Reported measurements

[experimental] MgO (ceramic, rough typical value): Young's modulus = 270 GPa
[experimental] Al (polycrystal, 99.5% purity, sand cast): Young's modulus = 69 GPa
[experimental] Th0.977Ca0.023O1.977 (ceramic, ThO2 + 0.5 wt% CaO, sintered, 298 K): Young's modulus = 238 GPa
[experimental] W (bcc, wire): Young's modulus = 400 GPa
[experimental] W (body-centered cubic): Young's modulus = 397 GPa
[experimental] Co: Young's modulus = 204 GPa
[experimental] TiB2: Young's modulus = 509 GPa
[experimental] InSb (along [110]): Young's modulus = 66 GPa
[experimental] Ta (Im-3m, bcc): Young's modulus = 186 GPa
[experimental] Au (99.99% purity, 973 K): Young's modulus = 58 GPa
[experimental] Al67Ti25Ni8 (Pm-3m, L1_2): Young's modulus = 200 GPa
[experimental] MgO (derived from single-crystal elastic compliances, along [100]): Young's modulus = 249 GPa
[experimental] Al (polycrystal): Young's modulus = 65 GPa
[experimental] SiC: Young's modulus = 471 GPa
[experimental] Be (polycrystal, hcp): Young's modulus = 287 GPa
[experimental] K (bcc): Young's modulus = 3.5 GPa
[experimental] Zn (293 K): Young's modulus = 98 GPa
[experimental] Al6Si2O13 (ceramic, mullite): Young's modulus = 230 GPa
[experimental] Ir (1273 K): Young's modulus = 434 GPa
[experimental] Al (polycrystal, pipe material, 294 K): Young's modulus = 72 GPa
[experimental] HfC (Fm-3m, rock salt): Young's modulus = 424 GPa